Q: What Curie-Weiss temperature has been measured for CePt2Ge2?
A: -31 K.